Measured properties

Experiments find that CaI2(H2O)6 (298 K) has a density of 2.55 g/cm³.

Experiment gives SrCO3 (orthorhombic) a density of 3.7 g/cm³.

Experiment gives Sr(Sr0.5Re0.5)O3 (perovskite, from unit-cell volume) a density of 6.294 g/cm³.

Experiment gives In a density of 7.293 g/cm³.

Experiments find that Ca3Al2Si3O12 (grossular, natural, 298 K) has a density of 3.548 g/cm³.

Experiment gives Al (293 K) a density of 2.6941 g/cm³.

Experiment gives Al6Si2O13 (ceramic, mullite, void-free value, corrected for porosity) a density of 3.168 g/cm³.

Experiment gives SrZrO3 (perovskite, from unit-cell volume) a density of 5.458 g/cm³.

Experiment gives Mg3(Si4O10)(OH)2 (talc, specific gravity of mineral) a density of 2.7 g/cm³.

Experiment gives LiYF4 (laser crystal, rare-earth-doped) a density of 3.95 g/cm³.

Experiment gives CuPb13Sb7S24 (orthorhombic, calculated from lattice constants) a density of 6.391 g/cm³.

Experiments find that LiPr(SO4)2 (P21/c, monoclinic) has a density of 3.66 g/cm³.